Reported measurements

Q: What saturation magnetisation has been measured for Fe (Im-3m, bcc)?
A: 2.2 T.

Q: What saturation magnetisation has been measured for Fe (293 K)?
A: 2.2 T.

Task: give the experimental result for Co35Fe65 (bulk alloy, approximate).
Answer: saturation magnetisation 2.4 T

Q: What saturation magnetisation has been measured for Eu2Er1Ga0.7Fe4.3O12 (Ia-3d, garnet)?
A: 0.025 T.

Task: give the experimental result for Fe2O3 (hematite (alpha), approximate, weak moment of canted antiferromagnet).
Answer: saturation magnetisation 0.0031 T

Q: What saturation magnetisation has been measured for MnFe2O4 (spinel, 298 K)?
A: 0.5 T.

Q: What saturation magnetisation has been measured for Bi5Ti3FeO15 (Cmc21, film, Aurivillius, orthorhombic A21am, weak ferromagnetism, sol-gel film, 298 K)?
A: 0.0063 T.

Q: What saturation magnetisation has been measured for Fe2O3 (hematite (α), approximate, variable; weak spontaneous magnetisation from spin canting and defects)?
A: 0.0025 T.